Measured properties

By experiment, one obtains for BaGa4Se7 (monoclinic, along c, 298 K) a thermal conductivity of 0.56 W/(m K).

By experiment, one obtains for CaSO4(H2O)2 (gypsum, natural gypsum, 273 K) a thermal conductivity of 1.3 W/(m K).

Measurements on Be (973 K) yield a thermal conductivity of 86 W/(m K).

Measurements on NaCl (371 K) yield a thermal conductivity of 5 W/(m K).

By experiment, one obtains for Al2O3 (ceramic, 99% alumina, sintered, not fully dense, 1073 K) a thermal conductivity of 6.3 W/(m K).

By experiment, one obtains for Au (1200 K) a thermal conductivity of 254 W/(m K).

By experiment, one obtains for Pt (from heat flux at 100 K/cm gradient) a thermal conductivity of 73 W/(m K).

By experiment, one obtains for TiN a thermal conductivity of 29 W/(m K).

Measurements on Sn (β (white tin), 293 K) yield a thermal conductivity of 65 W/(m K).

By experiment, one obtains for SiO2 (amorphous, 400 K) a thermal conductivity of 1.5 W/(m K).

Measurements on Ni0.76Al0.24 (800 K) yield a thermal conductivity of 32 W/(m K).

By experiment, one obtains for BN (ceramic, hot-pressed, parallel to pressing direction, 773 K) a thermal conductivity of 14 W/(m K).

By experiment, one obtains for NbFeSb (half-Heusler, lattice part, undoped, 298 K) a thermal conductivity of 17 W/(m K).

By experiment, one obtains for CaF2 (Fm-3m, fluorite, 83 K) a thermal conductivity of 39 W/(m K).

By experiment, one obtains for Mg2SiO4 (forsterite, 1273 K) a thermal conductivity of 2.4 W/(m K).

Measurements on Cu (98-99.9% pure, 273.15 K) yield a thermal conductivity of 386 W/(m K).